Experimental results

In the laboratory, PCl5 (90 K) shows a density of 2.255 g/cm³. According to lab measurements, KMg3AlSi3O10(OH)2 (phlogopite, natural crystal, 298 K) has a density of 2.82 g/cm³. In the laboratory, Rh2S3 (Pbcn, orthorhombic) shows a density of 6.4 g/cm³. According to lab measurements, SiO2 (P63/mmc, high tridymite, given as specific gravity) has a density of 2.2 g/cm³. In the laboratory, Sn (printed as specific gravity) shows a density of 7.31 g/cm³. According to lab measurements, Ti2Be17 has a density of 2.429 g/cm³. According to lab measurements, Ba(Ho0.5Nb0.5)O3 (perovskite-type) has a density of 6.956 g/cm³. According to lab measurements, Pb2O (amorphous) has a density of 8.34 g/cm³. In the laboratory, NdMg0.5Ti0.5O3 (perovskite, X-ray density) shows a density of 6.39 g/cm³. According to lab measurements, C60 (fcc, crystallographic density, 300 K) has a density of 1.68 g/cm³. In the laboratory, LiIO3 (P63, hexagonal) shows a density of 4.487 g/cm³. According to lab measurements, SiC (whiskers) has a density of 3.18 g/cm³. According to lab measurements, K3Fe10S14 (bartonite, tetragonal) has a density of 3.31 g/cm³. In the laboratory, CuTb3SiS7 (hexagonal, calculated from X-ray cell) shows a density of 5.493 g/cm³. According to lab measurements, Rb1.57Mn0.95Sn2.05S6 (trigonal) has a density of 3.391 g/cm³. According to lab measurements, Cu2O (cuprite) has a density of 6.1047 g/cm³.